Measured properties

| composition | Young's modulus [GPa], lab-measured |
|---|---|
| W (polycrystal, 1273 K) | 324 |